Reported measurements

| composition | core-level binding energy [eV], measured |
|---|---|
| BaCO3 (Pnma, powder, witherite, 1s, for O) | 531.08 |
| Pr (M4, for Pr) | 951 |
| Au (4f5/2, referenced to Au 4f7/2 at 84.0 eV, annealed gold soaked in toluene, for Au) | 87.7 |
| YBa2Cu3O7 (Cu 2p3/2 main peak, for Cu, 300 K) | 933.8 |
| K2Pd(SCN)4 (1s, for N) | 397.8 |
| Re (5p1/2, for Re) | 45.6 |
| K2Fe4O7 (powder, 2p3/2, for Fe) | 711.3 |
| Mg3(VO4)2 (powder, O 1s, for O) | 530 |
| Sb2O5 (Sb 3d3/2, surface oxide on Ge-Sb-Te-based film, for Sb) | 539.8 |
| Sn (4d3/2, for Sn) | 24.8 |
| CuO (film, 2p3/2, C 1s at 284.8 eV, for Cu) | 933.3 |
| TiC (film, Ti 2p1/2, nanocrystalline TiC in nc-TiC/a-C(Al) coating, for Ti) | 461 |
| FeS2 (Pa-3, powder, pyrite, sulfide component, line not stated; surface oxidised at pH 11, for Fe) | 706.5 |
| Ca2GaTaO6 (powder, 2p3/2, 0.03 Sm3+ doped, C 1s at 284.6 eV, for Ca) | 347.19 |
| Sr (3d5/2, for Sr) | 134.3 |
| VN (film, V 2p, nitride component in worn Zr-V-N film, for V) | 513.5 |
| RbI (3p1/2, for Rb) | 246.6 |
| Ni2O3 (2p3/2, for Ni) | 856.7 |
| CuCl (F-43m, film, zinc blende, Cl 2p3/2, unsputtered surface, for Cl) | 199 |
| Eu2CuO4 (1s, main peak, approximate, for O) | 528.5 |
| H0.5(Li(H2O)4)2.5(Ni(H2O)4)0.5Ce(H2O)3(CeMo12O42)(H2O)3 (3d, Ce4+, lower-energy peak, for Ce) | 886.7 |
| KSbF6 (2p3/2, for K) | 293.7 |
| Cu2ZnSnS4 (film, 2p1/2; pulsed laser deposited, annealed, for Zn) | 1046 |
| Ru (M4 edge (3d3/2), for Ru) | 284.2 |